Values from experiment

Bi2Sr2CuO6 (approximate, nominal composition) was studied experimentally, and its superconducting temperature equals 10 K.
As measured, Nb3Sn (Pm-3n, A15, approximate, before irradiation) is found to have a superconducting temperature of 18 K.
LaONiP (P4/nmm, ZrCuSiAs type) was studied experimentally, and its superconducting temperature equals 3 K.
Nb3Ge (Pm-3n, A-15, near-stoichiometric, highest value reached) was studied experimentally, and its superconducting temperature equals 23.2 K.
Zr (hexagonal) was studied experimentally, and its superconducting temperature equals 0.61 K.
As measured, LaMo6S8 is found to have a superconducting temperature of 7.1 K.
Ta33.5Nb33.5Y7.37Mo3.63Zr11Ti11 (Im-3m, bcc, arc-melted, nominal composition) was studied experimentally, and its superconducting temperature equals 7.6 K.
V (Im-3m, A2) was studied experimentally, and its superconducting temperature equals 5.4 K.